Reported measurements

formula	breakdown field (lab-measured) [MV/cm]
Si3N4 (amorphous, film)	4
SiO2 (amorphous, fused silica)	0.35